AgY
Energy gap: 0 eV

Rb2Ag2GeSe4
Energy gap: 1.83 eV